| compound | bond length [Å], experimental |
|---|---|
| ZnO (P63mc, wurtzite, bonds not parallel to c, for Zn-O) | 2 |
| FeSi2 (Cmce, β, orthorhombic, shortest, from crystal structure data, for Fe-Si) | 2.3 |
| H2Ta6Cl18(H2O)6 (within Ta6 octahedron, for Ta-Ta) | 3 |
| Cu16Mg6Si7 (Fm-3m, Th6Mn23 type, for Cu-Cu) | 2.5 |
| Co(NH3)6SnCl5 (for Co-N) | 2 |
| NiTa2Se7 (C2/m, for Se-Se, 123 K) | 2.5 |
| Rb2Pt(CN)4(FHF)0.40 (intrachain Pt-Pt spacing, for Pt-Pt, along c) | 2.8 |
| BaPtLa2O5 (P4/mbm, for Ba-O) | 3 |
| Cl2 (solid, intramolecular, for Cl-Cl) | 2 |
| Na2Co(SO4)2(H2O)4 (P21/c, cobalt blödite, mean, for Na-O) | 2.4 |
| LaMo6S8 (average M-M distance within the M6 cluster, for Mo-Mo) | 2.7 |
| ZrO2 (monoclinic, three shorter Zr-O bonds of sevenfold coordination, for Zr-O) | 2.1 |
| KTeF5 (Pbcm, for Te-F) | 1.9 |
| SnHPO3 (mean, 3-coordinate Sn, for Sn-O) | 2.2 |
| Al(H2PO4)3 (R-3c, rhombohedral, hydroxyl oxygen (P-OH), for P-O) | 1.6 |
| Li2S (for Li-S) | 2.5 |
| Co2Y3 (Pnnm, for Co-Y) | 2.8 |
| Mg2SiO4 (Pnma, forsterite, Mg(2)-O(1) bond, for Mg-O, 1873 K) | 2.3 |
| CuCrO2 (R-3m, delafossite, for Cr-O) | 2 |
| LiFePO4 (Pnma, olivine, to O(3) site, for Li-O) | 2.2 |
| AgTlSe2 (film, hP24, for Tl-Se) | 3.1 |
| Na8B18Se18 (P21/c, average, for Na-Se, 298 K) | 3.1 |
| TaSe2 (4s, for Ta-Se) | 2.6 |
| Ba8Pt4Er3O17.5 (Pm-3m, shortest Ba-O, for Ba-O) | 2.8 |